Laboratory data

formula & method & thermal conductivity [W/(m K)] \\
\hline
Al2O3 (R-3c, sapphire, 373 K) & experiment & 27.2 \\
Nd (hcp, 300 K) & experiment & 16.5 \\
Cu0.7Zn0.3 (brass, nominal 70% Cu 30% Zn, 293 K) & experiment & 109 \\
W2B5 (approximate, 1073 K) & experiment & 26 \\
Ho (polycrystal, 200 K) & experiment & 15 \\
As2Se3 (amorphous) & experiment & 0.24 \\
Au (1273 K) & experiment & 254 \\
PbTe (lattice part, 300 K) & experiment & 2.3 \\
La2Zr2O7 (Fd-3m, pyrochlore, 1073 K) & experiment & 1.55 \\
V (1073 K) & experiment & 39.7 \\
Ta2AlC (298 K) & experiment & 28.4 \\
Al2O3 (sapphire, 973 K) & experiment & 8.4 \\
Mg7Si8O22(OH)2 (polycrystal, anthophyllite, mineral aggregate, average over orientations, 298 K) & experiment & 3.96 \\
MoSi2 (643 K) & experiment & 36.8 \\
Ta (1273 K) & experiment & 63.965 \\
C (graphite, annealed pyrolytic graphite, in the basal plane) & experiment & 1700 \\